Measured properties

## GaAs (low-field, approximate)
Measured results
electron mobility: 8500 cm²/(V s)